Values from experiment

composition	refractive index (experimental)
CdS (P63mc, at 589 nm, greenockite, in the basal plane, 293 K)	2.506
LiYF4 (at 3800 nm, in the basal plane)	1.4217
Ca4Al2Fe2O10 (at 589 nm, celite, greatest principal value)	2.08
C (Fd-3m, at 660 nm, diamond)	2.42
GaN (P63mc, at 1000 nm, wurtzite)	2.35
Ir (at 632.8 nm)	2.53
Ca2BaSi3O9 (P-1, at 589 nm, walstromite, middle principal value)	1.684
CaV2O6(H2O)4 (at 589 nm, rossite, artificial crystals, greatest principal value)	1.84
TiO2 (P42/mnm, at 598 nm, rutile, in the basal plane, 298 K)	2.612
KY(WO4)2 (at 1060 nm, from Sellmeier fit, greatest principal value)	2.053
KBr (infrared window material)	1.52
ZnCl2 (I-42d, at 589 nm, α, in the basal plane)	1.687